## Sm3Fe24Cr5 (Nd3(Fe,Ti)29 type)
Lab-measured results
monoclinic angle β: 97 °

## Cu8.4Fe1.2Bi10.8S22 (Phase Z, monoclinic)
Lab-measured results
monoclinic angle β: 108 °

## RbLuP2O7 (NaFeP2O7 (I) type)
Lab-measured results
monoclinic angle β: 105 °

## TaCl5 (monoclinic)
Lab-measured results
monoclinic angle β: 91 °

## ZnAl2(PO4)2(OH)2(H2O)3 (kleemanite)
Lab-measured results
monoclinic angle β: 110 °

## KAlSi3O8 (orthoclase, 298 K)
Lab-measured results
monoclinic angle β: 116 °

## Rb2PuF7 (K2NbF7 type)
Lab-measured results
monoclinic angle β: 90 °

## KAl3Si3O10(OH)2 (muscovite 2M1)
Lab-measured results
monoclinic angle β: 96 °

## RbCrP2O7 (NaFeP2O7 (I) type)
Lab-measured results
monoclinic angle β: 106 °

## NaFeSO4F
Lab-measured results
monoclinic angle β: 114 °

## Rb1.75Pt(CN)4(H2O)1.5 (monoclinic)
Lab-measured results
monoclinic angle β: 114 °

## LiSc(WO4)2
Lab-measured results
monoclinic angle β: 91 °